Values from experiment

Experiment gives InAs (298 K) a standard entropy of 75.7 J/(mol K).
Experiments find that MoCl4 (monoclinic, 298 K) has a standard entropy of 159 J/(mol K).
Experiments find that AgCl (chlorargyrite, 298.15 K) has a standard entropy of 96.2 J/(mol K).
Experiment gives Cu2SnS3 (298 K) a standard entropy of 196.3 J/(mol K).
Experiments find that SiO2 (amorphous, glass, 298 K) has a standard entropy of 46.89 J/(mol K).
Experiments find that CaS (Fm-3m, B1, 298 K) has a standard entropy of 56.5 J/(mol K).
Experiments find that ZrW2O8 (298 K) has a standard entropy of 253 J/(mol K).
Experiments find that CrO3 (Ama2, orthorhombic, 298 K) has a standard entropy of 73.2 J/(mol K).
Experiments find that Np (α, 298.15 K) has a standard entropy of 50.459 J/(mol K).
Experiments find that C (element's reference state) has a standard entropy of 5.74 J/(mol K).
Experiments find that Pb5Bi18Se32 (298 K) has a standard entropy of 2736 J/(mol K).
Experiment gives Cu2O (298 K) a standard entropy of 93.9 J/(mol K).
Experiments find that Hg2I2 (298 K) has a standard entropy of 239.3 J/(mol K).
Experiments find that K (298 K) has a standard entropy of 64.6 J/(mol K).
Experiment gives WO2.90 (298.15 K) a standard entropy of 73.2 J/(mol K).
Experiment gives CaSO4 (298 K) a standard entropy of 107.1 J/(mol K).
Experiment gives MgCO3 (298 K) a standard entropy of 65.09 J/(mol K).
Experiment gives Pb3O4 (tetragonal) a standard entropy of 211 J/(mol K).
Experiment gives BN (298 K) a standard entropy of 14.32 J/(mol K).
Experiment gives Ni (298 K) a standard entropy of 29.88 J/(mol K).
Experiment gives TaB2 (298 K) a standard entropy of 47 J/(mol K).
Experiments find that BaAl2O4 (hexagonal, 298 K) has a standard entropy of 148.5 J/(mol K).
Experiments find that Ca3MgSi2O8 (merwinite, 298 K) has a standard entropy of 251.78 J/(mol K).
Experiments find that K2SiO3 (298 K) has a standard entropy of 146.02 J/(mol K).